Reported measurements

Experiment gives Mg3Si2O5(OH)4 (serpentine, 298 K) a standard entropy of 53 cal/(mol K).